Values from experiment

Ca5Mg4(VO4)6 (powder, undoped, UV-vis diffuse reflectance) | experimental | optical gap 2.59 eV
CdS0.8Te0.2 (film, direct allowed transition, Tauc plot) | experimental | optical gap 2.0 eV
TiO2 (amorphous, film, one layer, 70 nm, annealed at 300 C, 40% porosity, Tauc plot) | experimental | optical gap 3.92 eV
RhSe3 (polycrystal, defect pyrite, trigonal distortion, n-type) | experimental | optical gap 0.7 eV
TiO2 (I41/amd, powder, anatase, doped with 0.5% V, diffuse reflectance) | experimental | optical gap 2.93 eV
Cs2Hg6S7 (undoped, allowed direct transition, optical absorption) | experimental | optical gap 1.63 eV
EuS (4f7 state to 5d conduction band, optical reflectivity) | experimental | optical gap 1.65 eV
SiN1.4H0.75 (amorphous, film, hydrogenated PECVD film, 23.8 at.% H, Tauc plot, 298 K) | experimental | optical gap 4.5 eV
ZnSe (film, cubic, direct-transition plot, layer in ZnSe/Ag2S bilayer, optical transmission) | experimental | optical gap 2.62 eV
Cr2O3 (amorphous, film, direct-transition Tauc fit, as-deposited CVD film, ellipsometry) | experimental | optical gap 3.18 eV
ZnO (film, undoped) | experimental | optical gap 3.27 eV
CdS0.83Te0.17 (film, direct, co-sputtered, optical absorption) | experimental | optical gap 2.2 eV
WS2 (monolayer, A exciton PL peak, direct transition at K, photoluminescence) | experimental | optical gap 1.98 eV
CdS (film) | experimental | optical gap 2.43 eV
WS2 (monolayer, approximate optical transition energy) | experimental | optical gap 2.1 eV
CdO | experimental | optical gap 2.3 eV